Experiments find that Dy0.8Ho0.2Al2 has a Curie-Weiss temperature of 60 K. Experiments find that CoRh2S4 (Fd-3m, spinel, Curie-Weiss range 450-800 K) has a Curie-Weiss temperature of -400 K.